Reported measurements

compound & method & electron mass [m_e] \\
\hline
Ge (transverse) & experiment & 0.081 \\
Ga0.48In0.52Sb (polycrystal, 300 K) & experiment & 0.0237 \\